[experimental] PbMoO4 (tetragonal, 293 K): elastic constant C33 = 95.2 GPa
[experimental] MgCd3 (P63/mmc): elastic constant C33 = 50 GPa
[experimental] CdSe (hexagonal, class 6mm): elastic constant C33 = 83.66 GPa
[experimental] SiO2 (quartz): elastic constant C33 = 106.3 GPa
[experimental] BiB3O6 (α, 298 K): elastic constant C33 = 157 GPa
[experimental] Pb(Mg0.3333Nb0.6667)0.67Ti0.33O3 (constant electric field, poled): elastic constant C33 = 103.8 GPa
[experimental] Co (P63/mmc, hcp, adiabatic, 298 K): elastic constant C33 = 358.1 GPa
[experimental] ZnO: elastic constant C33 = 213.8 GPa
[experimental] Ba2NaNb5O15 (constant electric field): elastic constant C33 = 135 GPa
[experimental] Zn (P63/mmc, hcp, 500 K): elastic constant C33 = 59.82 GPa
[experimental] CaCO3 (R-3c, calcite, 423 K): elastic constant C33 = 83.74 GPa
[experimental] Al2O3 (sapphire, 298 K): elastic constant C33 = 491.1 GPa
[experimental] Tb (P63/mmc, hcp): elastic constant C33 = 74.4 GPa
[experimental] NH4H2PO4 (tetragonal paraelectric, 293 K): elastic constant C33 = 33.8 GPa
[experimental] Mg (hexagonal, 293 K): elastic constant C33 = 61.7 GPa
[experimental] Mg (P63/mmc, hcp, 298 K): elastic constant C33 = 62 GPa